Experimental results

composition, source, Frenkel pair formation energy [eV]
"TiO2 (cation Frenkel enthalpy, Nb-doped samples, derived from data at only two temperatures, for Ti)", measured, 4.7
"AgCl (enthalpy term of the linear-in-T free enthalpy, macrocrystals, for Ag)", measured, 1.44
"BaF2 (Fm-3m, fluorite, anion Frenkel formation enthalpy, for F)", measured, 1.9
AgBr, measured, 1.27
Na2S (for Na), measured, 1.77
"CaF2 (anion Frenkel pair, for F)", measured, 2.8
"Na2S (Fm-3m, antifluorite, for Na)", measured, 1.77
"UO2 (fluorite, for O)", measured, 3.4